Laboratory data

By experiment, one obtains for GaN ((0001) face, sputtered polycrystalline ZnO on GaN(0001), type II, higher oxygen, with ZnO) a size of the conduction band offset of 0.6 eV. By experiment, one obtains for SiO2 (amorphous, film, approximate, with Si, SiO2's edge is higher) a size of the conduction band offset of 3.1 eV.